Reported measurements

formula	core-level binding energy (measured) [eV]
MoS2 (Mo 3d doublet, higher-energy peak; MoS2 filler in polyimide composite, for Mo)	232.2
(NH4)3AlF6 (1s, for N)	399
In (4s, for In)	122
WC (4f7/2, for W)	32.4
Al (2p, for Al)	72.7
K2PdBr4 (3d5/2, for Pd)	337.9
V2O5 (powder, O 1s, lattice oxygen, for O)	530
Sc (3p1/2, relative to Fermi level, for Sc)	28.3
Tb (3p1/2, for Tb)	1768
LiF (1s, relative to Fermi level, for Li)	56.3
Te (4p1/2, from valence band top, for Te)	103.3
Hf (M4, for Hf)	1716
As2O3 (2p3/2, for As)	1327
BiOCl (P4/nmm, powder, tetragonal, 4f7/2, for Bi)	159.6
Na2SO4 (2p3/2, for S)	169.1
S (3s, relative to Fermi level, for S)	16
YPt2Al3 (Cmmm, Y 3d5/2, for Y)	156.9
Yb(IO3)3 (4f, ionization energy from vacuum level, lower-energy peak, for Yb)	16
Si3N4 (film, Si 2p doublet centroid, approximate, thin film thermally grown on Si(100), for Si)	102
TiO2 (I41/amd, anatase, Ti 2p3/2, for Ti)	459
Tb2O3 (3d5/2, for Tb)	1242
Ru (3p3/2, for Ru)	461.4
Mn3O4 (O 1s, average of database entries, for O)	529.5
HgS (red, 2p1/2, ref Au 4f7/2 84.0 eV, for S)	162.7